Experimental results

composition	formation enthalpy (measured) [kJ/mol]
RbBrO3	-367
CdSe (298 K)	-136
Mn15C4 (298 K)	-176
NH2OH (solid, 298 K)	-114
Al2O3 (R-3c, α)	-1670
Na2S2O3 (monoclinic, 298 K)	-1120
HfB2 (298 K)	-336
K3AlF6 (298 K)	-3330
ErI3 (298 K)	-586
Ba3N2 (pseudohexagonal, 298 K)	-341
LiH	-89
CaMg(CO3)2 (298.15 K)	-2330
CaH2 (298 K)	-177
CoTe (P63/mmc, NiAs type, 298 K)	-38
Cs2UO4 (298 K)	-1930
Pb(IO3)2	-489